Measured properties

Be (Im-3m, β, bcc, for Be-Be, 1523 K) by measurement -> bond length 2.21 Å
CoSb2 (P21/c, arsenopyrite type, anion-anion bond, for Sb-Sb, 298 K) by measurement -> bond length 2.82 Å
MnTiO3 (R3c, LiNbO3 structure (MnTiO3 II), for Ti-O) by measurement -> bond length 1.865 Å
Ti (P63/mmc, hcp (A3), for Ti-Ti) by measurement -> bond length 2.915 Å